compound & method & thermal conductivity [W/(m K)] \\
\hline
As (polycrystal, 200 K) & experiment & 69 \\
ZrO2 (311 K) & experiment & 1.7 \\